Reported measurements

TiAl (298 K) by measurement -> standard entropy 52.3 J/(mol K)
CuO (298.15 K) by measurement -> standard entropy 42.7 J/(mol K)
CaC2 (C11, 298 K) by measurement -> standard entropy 70.3 J/(mol K)
Hg2I2 (298 K) by measurement -> standard entropy 241.3 J/(mol K)
ZrF4 (298 K) by measurement -> standard entropy 105 J/(mol K)
Al(OH)3 (gibbsite, 298 K) by measurement -> standard entropy 70.1 J/(mol K)
ZnS (298 K) by measurement -> standard entropy 57.5 J/(mol K)
Ca3(BO3)2 (R-3c, 298 K) by measurement -> standard entropy 183.7 J/(mol K)
Fe3C (from free-energy function at 298.15 K, 298.15 K) by measurement -> standard entropy 101 J/(mol K)
BaSO4 (298 K) by measurement -> standard entropy 132.2 J/(mol K)
K (298 K) by measurement -> standard entropy 64.83 J/(mol K)
BeO (298 K) by measurement -> standard entropy 13.77 J/(mol K)
Cu3AsS4 (enargite, 298.15 K) by measurement -> standard entropy 257.6 J/(mol K)
Mg3Si2O5(OH)4 (serpentine, 298 K) by measurement -> standard entropy 222.2 J/(mol K)
CaSO4(H2O)0.5 (α, 298 K) by measurement -> standard entropy 130 J/(mol K)
Tm (hexagonal, 298 K) by measurement -> standard entropy 74 J/(mol K)
MgCl2(H2O)6 (298 K) by measurement -> standard entropy 366.1 J/(mol K)
ZnBr2 (tetragonal, 298 K) by measurement -> standard entropy 136 J/(mol K)
H3BO3 (triclinic, 298 K) by measurement -> standard entropy 90 J/(mol K)
CsClO3 (298.15 K) by measurement -> standard entropy 156 J/(mol K)
CaMgSi2O6 (diopside, 298 K) by measurement -> standard entropy 142.5 J/(mol K)
Na8Al6Si6O24Cl2 (sodalite, 298.15 K) by measurement -> standard entropy 848.07 J/(mol K)
Bi2S3 (298 K) by measurement -> standard entropy 192 J/(mol K)
CdS (P63mc, greenockite, 298.15 K) by measurement -> standard entropy 70.29 J/(mol K)
P4O10 (298 K) by measurement -> standard entropy 228.9 J/(mol K)
CaH2 (298 K) by measurement -> standard entropy 41 J/(mol K)
BeO (298.15 K) by measurement -> standard entropy 14.09 J/(mol K)
CdTe (cubic, 298 K) by measurement -> standard entropy 95.2 J/(mol K)
LaAl2 (cubic, 298 K) by measurement -> standard entropy 98.7 J/(mol K)
La (298 K) by measurement -> standard entropy 56.9 J/(mol K)
CdF2 (298 K) by measurement -> standard entropy 83.6 J/(mol K)
Na2Ti2O5 (298 K) by measurement -> standard entropy 173.7 J/(mol K)